Reported measurements

[measured] Tl0.5Pb0.5Sr2Ca2Cu3O9 (Tl-1223, approximate onset of broad specific-heat anomaly): superconducting temperature = 115 K